Measured properties

compound & method & formation enthalpy [kJ/mol] \\
\hline
Ba3(PO4)2 (298.15 K) & experiment & -4170 \\
UO2Cl (298 K) & experiment & -1170 \\
ZrB2 & experiment & -309 \\
GaP (F-43m, zincblende, 298 K) & experiment & -100 \\
Ce2C3 (cubic, 298 K) & experiment & -177 \\
NaH (298 K) & experiment & -56 \\
Ca3(PO4)2 (α, 298.15 K) & experiment & -4130 \\
YbCl2 (orthorhombic, 298 K) & experiment & -799 \\
BaMoO4 (tetragonal, 298 K) & experiment & -1520 \\
Fe2O3 (α, 298 K) & experiment & -824 \\
Li0.12UO2.95 (298.15 K) & experiment & -1250 \\
MgSO4 (298.15 K) & experiment & -1280 \\
BaO2 (298 K) & experiment & -636 \\
NaBrO3 & experiment & -343 \\
Pb0.9In0.1 (solid solution from solid In and solid Pb, 315 K) & experiment & 0.42 \\
CaO (298 K) & experiment & -634 \\